CuCN (2p3/2, for Cu) | measured | core-level binding energy 932.9 eV
Si (Si 2p, Si0 peak, in the dark, substrate of NFDA/TiO2/Si photocathode, for Si) | measured | core-level binding energy 99 eV
Zr0.65Ti0.35O2 (film, 3d5/2, for Zr) | measured | core-level binding energy 182.2 eV
Sm2O3 (3d5/2, relative to vacuum level, for Sm) | measured | core-level binding energy 1090.3 eV
Li (Im-3m, (110) face, bcc, 1s, bulk component, for Li) | measured | core-level binding energy 54.906 eV
Pd(CN)2 (3d5/2, for Pd) | measured | core-level binding energy 338.7 eV
CaO (1s, referenced to adventitious C 1s at 284.9 eV, for O) | measured | core-level binding energy 529.8 eV
Y0.95Ca0.05MnO3 (2p3/2, C 1s at 284.8 eV, for Ca) | measured | core-level binding energy 347.1 eV
Bi (4p3/2, for Bi) | measured | core-level binding energy 678.8 eV
Mo (M5 edge (3d5/2), for Mo) | measured | core-level binding energy 227.9 eV
TiO2 (film, Ti 2p, native oxide on Ti6Al4V, C 1s at 285.0 eV, for Ti) | measured | core-level binding energy 458.2 eV
Te (4d5/2, relative to Fermi level, for Te) | measured | core-level binding energy 40.3 eV
CuS (S 2p, for S) | measured | core-level binding energy 162.8 eV
NiAl2O4 (2p, C 1s at 284.6 eV, for Al) | measured | core-level binding energy 73.8 eV
PtBi (hexagonal, 4f7/2, polished electrode, for Bi) | measured | core-level binding energy 157.3 eV
Sn (3d5/2, for Sn) | measured | core-level binding energy 485.1 eV
FeS1.32Se0.11 (powder, S 2p, sulfide S2- component, for S) | measured | core-level binding energy 161.4 eV
Li2SO4 (1s, relative to Fermi level, for Li) | measured | core-level binding energy 55.6 eV
LiAlH4 (2p, for Al) | measured | core-level binding energy 75.8 eV
GeS2 (amorphous, S 2p, glassy powder, for S) | measured | core-level binding energy 163.2 eV
Ag0.91Au0.09 (3d3/2, for Ag) | measured | core-level binding energy 374 eV
Se (Se 3d5/2, grey crystalline, electrodeposited, for Se) | measured | core-level binding energy 55.5 eV
Zr2N2O (film, O 1s, fitted component in mixed oxide-nitride coating, after sputtering, for O) | measured | core-level binding energy 531.3 eV
Lu2O3 (4p1/2, for Lu) | measured | core-level binding energy 410 eV